Reported measurements

When Y2Ba4Cu7O15 (orthorhombic Y247, oxygen content 15-x) is measured, the unit cell is a = 3.85 Å, b = 3.87 Å, c = 50.3 Å.
When Na2Te (Fm-3m, fluorite) is measured, the unit cell is a = 7.31 Å.